[lab-measured] YbNi2B2C (I4/mmm, 298 K): unit cell = a = 3.48 Å
[lab-measured] CrAs (MnP type, 298 K): unit cell = a = 3.46 Å, b = 6.21 Å, c = 5.65 Å